Measured properties

## Fe (adiabatic, 293 K)
Measured results
bulk modulus: 170 GPa

## NaCl0.37Br0.63 (Fm-3m, rock salt, adiabatic, 300 K)
Measured results
bulk modulus: 21.99 GPa

## Mg2SiO4 (Pnma, polycrystal, α (olivine), adiabatic, 298 K)
Measured results
bulk modulus: 127.5 GPa

## SrSO4 (celestite, isotropic polycrystal average)
Measured results
bulk modulus: 81.9 GPa

## CuInSe2 (I-42d, chalcopyrite)
Measured results
bulk modulus: 48 GPa

## RbI (Pm-3m, B2, high-pressure phase, equation-of-state fit extrapolated to zero pressure)
Measured results
bulk modulus: 16 GPa

## Fe (298 K)
Measured results
bulk modulus: 165 GPa

## EuSe (Fm-3m, cubic)
Measured results
bulk modulus: 53 GPa